Values from experiment

compound, source, effective paramagnetic moment [μB]
"DyAlO3 (powder, Curie-Weiss fit above 625 K, for Dy)", experimental, 11.08
"CePt0.6Ni0.4Si2 (one approximate value quoted for all Ni fractions up to 0.4, for Ce)", experimental, 2.5
Sc2MnRu2Rh3B2 (for Mn), experimental, 2.3
"K2OsBr6 (for Os, 298 K)", experimental, 1.2